Task: give the experimental result for Ag (for Ru, 1066 to 1219 K).
Answer: diffusion prefactor D0 180 cm²/s

Task: give the experimental result for Bi (for Bi, along c).
Answer: diffusion prefactor D0 0.001 cm²/s

Q: What diffusion prefactor D0 has been measured for Si (interstitial mechanism, for H)?
A: 0.01 cm²/s.

Q: What diffusion prefactor D0 has been measured for SiO2 (amorphous, vitreous silica, for D2, 573 to 1273 K)?
A: 0.00051 cm²/s.

Q: What diffusion prefactor D0 has been measured for Ag0.83Au0.17 (110mAg tracer, for Ag, 908 to 1225 K)?
A: 0.32 cm²/s.

Q: What diffusion prefactor D0 has been measured for Cr0.026Zr0.974 (polycrystal, β, 1.5 wt% Cr, for Cr, 1233 to 1373 K)?
A: 0.19 cm²/s.

Q: What diffusion prefactor D0 has been measured for Cu0.795Zn0.205 (polycrystal, for Zn, 1021 to 1213 K)?
A: 0.35 cm²/s.

Task: give the experimental result for Fe0.894Mn0.106 (for Fe, 1263 to 1513 K).
Answer: diffusion prefactor D0 0.35 cm²/s

Task: give the experimental result for Tl (hexagonal, for Tl, along c).
Answer: diffusion prefactor D0 0.4 cm²/s

Q: What diffusion prefactor D0 has been measured for BeO (for O, 1573 to 1973 K)?
A: 2.95e-05 cm²/s.

Task: give the experimental result for Ca5(PO4)3F (fluorapatite, high-temperature term of two-term fit, for Ca, in the basal plane, 1000 to 1800 K).
Answer: diffusion prefactor D0 1.28e+08 cm²/s

Q: What diffusion prefactor D0 has been measured for Ti0.811Nb0.189 (intrinsic diffusion coefficient, for Ti)?
A: 0.0017 cm²/s.

Q: What diffusion prefactor D0 has been measured for Si (amorphous, 1H isotope, for H)?
A: 0.001 cm²/s.

Task: give the experimental result for Ni0.67Cr0.33 (fcc, for Cr).
Answer: diffusion prefactor D0 3.2 cm²/s

Q: What diffusion prefactor D0 has been measured for BeO (ceramic, tritium diffusion, sintered, for T)?
A: 0.07 cm²/s.

Q: What diffusion prefactor D0 has been measured for Ge (for Ni, 900 to 1200 K)?
A: 0.42 cm²/s.

Q: What diffusion prefactor D0 has been measured for Si (for As)?
A: 0.44 cm²/s.

Q: What diffusion prefactor D0 has been measured for Cu0.798Sn0.202 (β, for Cu, 813 to 1008 K)?
A: 0.018 cm²/s.

Task: give the experimental result for Fe (for Cu).
Answer: diffusion prefactor D0 3 cm²/s

Task: give the experimental result for Cu (for Ni, 613 to 950 K).
Answer: diffusion prefactor D0 0.76 cm²/s

Task: give the experimental result for SiO2 (amorphous, for Ar, 943 to 1173 K).
Answer: diffusion prefactor D0 0.000121 cm²/s

Q: What diffusion prefactor D0 has been measured for Fe (γ, for Al, 1223 to 1373 K)?
A: 30 cm²/s.

Task: give the experimental result for Cd3Mg (disordered, for Cd, 368 to 473 K).
Answer: diffusion prefactor D0 0.074 cm²/s

Q: What diffusion prefactor D0 has been measured for Ag (dilute, for Zn, 913 to 1198 K)?
A: 0.54 cm²/s.